- Fe (δ, for O): activation energy of diffusion (experimental) 0.99859 eV
- PbSe (film, sample C, for H, 294 to 369 K): activation energy of diffusion (experimental) 0.41 eV
- Cu2O (oxygen pressure 0.13 atm, for O, 1293 to 1393 K): activation energy of diffusion (experimental) 1.7 eV
- Ge (approximate value, for Sb): activation energy of diffusion (experimental) 2.5 eV
- GaAs (for Tm, 1073 to 1273 K): activation energy of diffusion (experimental) 1 eV
- Nb (up to 300 °C, for C): activation energy of diffusion (experimental) 1.444 eV
- Si (for Si, 1373 to 1673 K): activation energy of diffusion (experimental) 4.76 eV
- HgTe (for Hg): activation energy of diffusion (experimental) 0.58 eV